Laboratory data

As measured, Fe0.47Zn0.53F2 is found to have a Curie-Weiss temperature of -31.7 K.

As measured, Co2MnSn (Fm-3m, L2_1 Heusler) is found to have a Curie-Weiss temperature of 856 K.

FeTiO3 was studied experimentally, and its Curie-Weiss temperature equals 23 K.

As measured, ErAu3 (Pmmn, polycrystal, TiCu3 type, Curie-Weiss fit 200-300 K) is found to have a Curie-Weiss temperature of 23.7 K.

As measured, GdVO3 is found to have a Curie-Weiss temperature of -40 K.

As measured, HoRhIn5 (along [100]) is found to have a Curie-Weiss temperature of -27 K.

HoH2 (polycrystal) was studied experimentally, and its Curie-Weiss temperature equals -5 K.

As measured, Tb0.1Y0.9Ni2B2C (along c) is found to have a Curie-Weiss temperature of -45.19 K.

(Rh0.85Ru0.15)0.995Fe0.005 (from excess susceptibility of dilute Fe) was studied experimentally, and its Curie-Weiss temperature equals -10 K.

As measured, MnGeO3 (Pbca, orthopyroxene (enstatite type), earlier measurement, Curie-Weiss fit above about 50 K) is found to have a Curie-Weiss temperature of -54 K.

Gd7Rh3 was studied experimentally, and its Curie-Weiss temperature equals 173 K.

As measured, NaFe3(HPO3)2(H2PO3)6 (Curie-Weiss fit 200-300 K) is found to have a Curie-Weiss temperature of -21 K.

CrCl2(NH3)2 was studied experimentally, and its Curie-Weiss temperature equals -40 K.

As measured, MnS (β) is found to have a Curie-Weiss temperature of -975 K.

As measured, FeCl2(H2O)4 is found to have a Curie-Weiss temperature of -2 K.

As measured, BiCr0.3Ga0.7O3 (R3c) is found to have a Curie-Weiss temperature of -73 K.

ErP (Fm-3m, NaCl type) was studied experimentally, and its Curie-Weiss temperature equals 2 K.

As measured, CuCr2Se3.4Br0.6 is found to have a Curie-Weiss temperature of 385 K.

Eu (Im-3m, bcc, polycrystal or directional average) was studied experimentally, and its Curie-Weiss temperature equals 100 K.

As measured, Ce3PdIn11 (P4/mmm, along c) is found to have a Curie-Weiss temperature of -33.5 K.

LiV2O4 (Fd-3m, spinel, fit with constant chi0 term) was studied experimentally, and its Curie-Weiss temperature equals -63 K.

As measured, Gd1.02S0.90 is found to have a Curie-Weiss temperature of -115 K.

As measured, DyRhIn5 (P4/mmm, HoCoGa5 type, Curie-Weiss fit above 150 K, 0.1 T, along [100]) is found to have a Curie-Weiss temperature of -51.2 K.

As measured, Gd3Ni7B2 (P63/mmc) is found to have a Curie-Weiss temperature of 39.4 K.